{"formula": "SbCl3 (orthorhombic)", "source": "measured", "heat of fusion [kJ/mol]": 12.7}
{"formula": "InCl", "source": "measured", "heat of fusion [kJ/mol]": 9}
{"formula": "NaCl", "source": "measured", "heat of fusion [kJ/mol]": 27.7}
{"formula": "CdF2", "source": "measured", "heat of fusion [kJ/mol]": 22.6}
{"formula": "SiH4", "source": "measured", "heat of fusion [kJ/mol]": 0.67}
{"formula": "Ce (beta, cubic)", "source": "measured", "heat of fusion [kJ/mol]": 5.18}
{"formula": "LiOH (tetragonal)", "source": "measured", "heat of fusion [kJ/mol]": 20.88}
{"formula": "B2O3", "source": "measured", "heat of fusion [kJ/mol]": 22.2}
{"formula": "Ge", "source": "measured", "heat of fusion [kJ/mol]": 34.8}
{"formula": "BaCl2 (cubic)", "source": "measured", "heat of fusion [kJ/mol]": 15.98}
{"formula": "Bi0.6Tl0.4 (δ)", "source": "measured", "heat of fusion [kJ/mol]": 7.24}
{"formula": "Na2S", "source": "measured", "heat of fusion [kJ/mol]": 19.3}
{"formula": "Nb2O5", "source": "measured", "heat of fusion [kJ/mol]": 103.3}
{"formula": "BeO", "source": "measured", "heat of fusion [kJ/mol]": 85.41}
{"formula": "SbF3", "source": "measured", "heat of fusion [kJ/mol]": 21.4}
{"formula": "BiF3", "source": "measured", "heat of fusion [kJ/mol]": 21.5}
{"formula": "SbBr3", "source": "measured", "heat of fusion [kJ/mol]": 14.7}
{"formula": "Cd (P63/mmc, hcp)", "source": "measured", "heat of fusion [kJ/mol]": 6.1923}
{"formula": "Li2SO4", "source": "measured", "heat of fusion [kJ/mol]": 9.926}
{"formula": "H2Se", "source": "measured", "heat of fusion [kJ/mol]": 2.51}
{"formula": "NaNO2", "source": "measured", "heat of fusion [kJ/mol]": 12.4}
{"formula": "GaAs", "source": "measured", "heat of fusion [kJ/mol]": 97.1}
{"formula": "MoF6 (cubic)", "source": "measured", "heat of fusion [kJ/mol]": 4.33}
{"formula": "Ag", "source": "measured", "heat of fusion [kJ/mol]": 10.69}
{"formula": "Zr (beta, error above 10%)", "source": "measured", "heat of fusion [kJ/mol]": 19}
{"formula": "B2O3", "source": "measured", "heat of fusion [kJ/mol]": 23.03}
{"formula": "Kr (solid)", "source": "measured", "heat of fusion [kJ/mol]": 1.64}
{"formula": "KCN (Fm-3m, cubic)", "source": "measured", "heat of fusion [kJ/mol]": 14.64}
{"formula": "Ru (hcp)", "source": "measured", "heat of fusion [kJ/mol]": 38.8}
{"formula": "Ag", "source": "measured", "heat of fusion [kJ/mol]": 11.41}
{"formula": "Al (Fm-3m, fcc)", "source": "measured", "heat of fusion [kJ/mol]": 10.58}
{"formula": "Fe3C", "source": "measured", "heat of fusion [kJ/mol]": 51}